Experimental results

Fe0.933Si0.067 (3.5% Si, taken as weight percent, along [100], 293 K) by measurement -> saturation magnetostriction 24 10⁻⁶
Ni93.0Co0.4V6.4 (polycrystal, 90 K) by measurement -> saturation magnetostriction -12 10⁻⁶
Co67Ni3Fe4Mo2B12Si12 (amorphous) by measurement -> saturation magnetostriction 0.5 10⁻⁶
Fe (polycrystal, isotropic average) by measurement -> saturation magnetostriction -7 10⁻⁶
Ni84.3Co0.5Al15.1 (polycrystal, 90 K) by measurement -> saturation magnetostriction -5 10⁻⁶
Mn0.75Fe2.25O4 (Fd-3m, spinel, along [100], 293 K) by measurement -> saturation magnetostriction -8 10⁻⁶
FeCo (polycrystal, atomically ordered) by measurement -> saturation magnetostriction 92 10⁻⁶
Co0.8Fe2.2O4 (along [111], 298 K) by measurement -> saturation magnetostriction 120 10⁻⁶
Ni (99% Ni) by measurement -> saturation magnetostriction -37 10⁻⁶
Y3Fe4.2Ga0.8O12 (garnet, along [111], 77 K) by measurement -> saturation magnetostriction -2.1 10⁻⁶
Fe80B20 (amorphous) by measurement -> saturation magnetostriction 29 10⁻⁶
NiFe2O4 (spinel, 298 K) by measurement -> saturation magnetostriction -25 10⁻⁶
Y3Fe3.66Ga1.34O12 (along [100], 77 K) by measurement -> saturation magnetostriction -0.67 10⁻⁶
Ni (along [111], 298 K) by measurement -> saturation magnetostriction -20 10⁻⁶
Fe81Al19 (Im-3m, polycrystal, A2 (bcc), as-cast, 298 K) by measurement -> saturation magnetostriction 26 10⁻⁶
Fe83Ga17 (polycrystal, bcc, textured polycrystal, annealed and water-quenched from 730 C, 298 K) by measurement -> saturation magnetostriction 318 10⁻⁶
Fe75B20Zr5 (amorphous) by measurement -> saturation magnetostriction 26 10⁻⁶
Y3Fe3.66Ga1.34O12 (garnet, along [111], 300 K) by measurement -> saturation magnetostriction -0.2 10⁻⁶
Fe68Cr10Si6B16 (amorphous, melt-quenched ribbon, 298 K) by measurement -> saturation magnetostriction 6.6 10⁻⁶
Fe (along [111], 298 K) by measurement -> saturation magnetostriction -22 10⁻⁶
Ni89.5Co1.0Si9.2 (polycrystal, 290 K) by measurement -> saturation magnetostriction -1.2 10⁻⁶
MnFe2O4 (along [111], 298 K) by measurement -> saturation magnetostriction -1 10⁻⁶
Ni3Fe (atomically disordered, along [100], 298 K) by measurement -> saturation magnetostriction 17 10⁻⁶
(MnO)27(MgO)30(Fe2O3)43 (nominal oxide composition, along [111], 300 K) by measurement -> saturation magnetostriction -14 10⁻⁶